Ce₂O₃ is characterized by an energy gap of about 2.4 eV.

CeAl₂Ga₂ is a metallic conductor, and has no energy gap.